Experimental results

- LiF (at 2000 nm, cubic, 298 K): refractive index (measured) 1.3786
- H4Fe2Si2O9(H2O)2 (at 589 nm, canbyite, average, indices variable, least principal value): refractive index (measured) 1.562
- TiO2 (film, at 530 nm, evaporated from TiO, substrate 400 C): refractive index (measured) 2.56
- SrS2O6(H2O)4 (at 672 nm, rhombohedral, along c): refractive index (measured) 1.5232
- Ca5(PO4)3F (at 589 nm, apatite, along c): refractive index (measured) 1.642
- Pb(UO2)2(PO4)2(H2O)2 (at 589 nm, przhevalskite, greatest principal value): refractive index (measured) 1.752
- Na0.5Ca0.5Al1.5Si2.5O8 (P-1, at 589 nm, labradorite, middle principal value): refractive index (measured) 1.558
- Ca(UO2)2(AsO4)2(H2O)8 (at 589 nm, biaxial form, middle principal value): refractive index (measured) 1.582